Experimental results

composition, source, magnetic order
NiMnF6, measured, ferromagnetic